The bandgap of Ca5Ga2Sb6 is around 0.43 eV. How wide is the bandgap in CALGO (CaGdAlO4)? It's 4.5 eV.